Reported measurements

When Cu (rounded engineering value) is measured, the linear thermal expansion coefficient is 17 10⁻⁶/K.

Researchers measured Cr2N (6.1% porosity, 293 to 1373 K) and found that its linear thermal expansion coefficient is 9.4 10⁻⁶/K.

Researchers measured Be (fibre, 127 um diameter) and found that its linear thermal expansion coefficient is 12 10⁻⁶/K.

Researchers measured Bi2V0.8Ti0.2O5.5 (γ, oxygen-deficient (5.5-δ), differential value, 1073 K) and found that its linear thermal expansion coefficient is 10 10⁻⁶/K.

When AlN (ceramic, commercial substrate ceramic) is measured, the linear thermal expansion coefficient is 4.5 10⁻⁶/K.

Researchers measured Er (along c, 700 K) and found that its linear thermal expansion coefficient is 19 10⁻⁶/K.

When Mg (P63/mmc, hcp, 293 to 573 K) is measured, the linear thermal expansion coefficient is 28 10⁻⁶/K.

When V (293 to 373 K) is measured, the linear thermal expansion coefficient is 8 10⁻⁶/K.

Researchers measured Ca(OH)2 (portlandite, in the basal plane, 273 to 373 K) and found that its linear thermal expansion coefficient is 10 10⁻⁶/K.

When Al2O3 (R-3c, α, corundum (ruby), ruby, about 0.05% Cr2O3, along c, 293 to 323 K) is measured, the linear thermal expansion coefficient is 6.7 10⁻⁶/K.

When ZnO (along c, 200 K) is measured, the linear thermal expansion coefficient is 1.6 10⁻⁶/K.

Researchers measured Au (cubic, 298 K) and found that its linear thermal expansion coefficient is 15 10⁻⁶/K.

When Al2O3 (single crystal or bulk, 298 K) is measured, the linear thermal expansion coefficient is 5.4 10⁻⁶/K.

Researchers measured ZrMo2O8 (trigonal, along a, 473 to 973 K) and found that its linear thermal expansion coefficient is -6.4 10⁻⁶/K.

Researchers measured BN (F-43m, zincblende, 1433 K) and found that its linear thermal expansion coefficient is 5.8 10⁻⁶/K.

When ZrSiO4 (zircon, 473 to 1273 K) is measured, the linear thermal expansion coefficient is 5.5 10⁻⁶/K.

Researchers measured Bi and found that its linear thermal expansion coefficient is 14 10⁻⁶/K.

Researchers measured U (α, along a) and found that its linear thermal expansion coefficient is 25 10⁻⁶/K.

Researchers measured CsAlSi2O6 (pollucite, made by Cs ion exchange of lithium and sodium aluminosilicates) and found that its linear thermal expansion coefficient is 3 10⁻⁶/K.

Researchers measured InSb (F-43m, zincblende, 293 K) and found that its linear thermal expansion coefficient is 5 10⁻⁶/K.

Researchers measured Be (polycrystal, commercial-purity grade I-70A) and found that its linear thermal expansion coefficient is 11 10⁻⁶/K.

Researchers measured Si (473 K) and found that its linear thermal expansion coefficient is 3.5 10⁻⁶/K.

Researchers measured Cu (fcc, 293 to 573 K) and found that its linear thermal expansion coefficient is 18 10⁻⁶/K.

Researchers measured TiO2 (I41/amd, anatase, natural sample, along c, 298 to 1073 K) and found that its linear thermal expansion coefficient is 14 10⁻⁶/K.